Laboratory data

Task: give the experimental result for Ti (polycrystal, β, low-activation-energy term of two-exponential fit, for P, 1218 to 1873 K).
Answer: diffusion prefactor D0 0.00362 cm²/s

Q: What diffusion prefactor D0 has been measured for Pd0.8Ag0.2 (for D)?
A: 0.0016 cm²/s.

Q: What diffusion prefactor D0 has been measured for LaNi5H6 (β, for H, 280 to 400 K)?
A: 0.00021 cm²/s.

Q: What diffusion prefactor D0 has been measured for Ti0.867Mn0.133 (for Ti, 1073 to 1773 K)?
A: 0.0061 cm²/s.

Q: What diffusion prefactor D0 has been measured for Zn0.9965Ag0.0035 (for Zn, along c, 618 to 693 K)?
A: 0.14 cm²/s.

Task: give the experimental result for InAs (for P, 923 to 1173 K).
Answer: diffusion prefactor D0 126 cm²/s

Q: What diffusion prefactor D0 has been measured for Ag (for Cu)?
A: 1.2 cm²/s.

Task: give the experimental result for Fe0.8025Cr0.1975 (polycrystal, α, ferromagnetic, for Fe, 848 to 919 K).
Answer: diffusion prefactor D0 0.65 cm²/s

Task: give the experimental result for KC8 (disordered lattice-liquid phase above Tc, assumes S(Q)=1 at 1.1 A^-1, for K, in the basal plane, 623 to 698 K).
Answer: diffusion prefactor D0 0.0016 cm²/s

Task: give the experimental result for Pb (for Cd, 423 to 603 K).
Answer: diffusion prefactor D0 0.405 cm²/s

Task: give the experimental result for Mg2SiO4 (olivine, M1 site, extrinsic region, for Fe, along c, 1373 to 1398 K).
Answer: diffusion prefactor D0 5.9e-07 cm²/s

Q: What diffusion prefactor D0 has been measured for Al (polycrystal, for Fe, 793 to 930 K)?
A: 53 cm²/s.